{"formula": "Te (Te IV, beta-Po type rh(1), to bcc Te V, 298 K)", "source": "measured", "transition pressure [GPa]": 27}
{"formula": "SrTe (Fm-3m, B1, to B2 (CsCl type))", "source": "measured", "transition pressure [GPa]": 12}
{"formula": "Yb (hP2 (Mg type), to cF4 (Cu type), 298 K)", "source": "measured", "transition pressure [GPa]": 53}
{"formula": "MnGeO3 (perovskite, to post-perovskite (CaIrO3-type), 1800 K)", "source": "measured", "transition pressure [GPa]": 60}
{"formula": "Na (Fm-3m, cF4-Cu type (Na-II), to cI16-Li type (Na-III), 298 K)", "source": "measured", "transition pressure [GPa]": 105}
{"formula": "ZnS (semiconductor to metallic phase, 298 K)", "source": "measured", "transition pressure [GPa]": 16}
{"formula": "C (graphite, onset, to metastable superhard sp3-bearing phase (not diamond))", "source": "measured", "transition pressure [GPa]": 14}
{"formula": "Nd (fcc, second transition)", "source": "measured", "transition pressure [GPa]": 18}
{"formula": "FeCO3 (siderite, high-spin to low-spin transition, structure type unchanged)", "source": "measured", "transition pressure [GPa]": 50}
{"formula": "HgCl2 (273 K)", "source": "measured", "transition pressure [GPa]": 2}